Experimental results

| composition | interstitial migration energy [eV], experimental |
|---|---|
| Mo (effective value from loop nucleation below about 100 K, for Mo) | 0.05 |
| PbF2 (β, for F) | 0.48 |
| AgBr (colinear interstitialcy jump, for Ag) | 0.078 |
| Cu (stage I_e recovery after electron irradiation at 4 K, long-range migration, for Cu) | 0.12 |
| AgCl (for Ag) | 0.16 |
| PbF2 (α, for F) | 0.45 |
| Si0.85Ge0.15 (approximate, interstitial carbon, irradiated, strain-relaxed epitaxial, composition-independent for Ge fraction 0 to 0.15, for C) | 0.75 |
| Fe (self-interstitial, accepted value, for Fe) | 0.33 |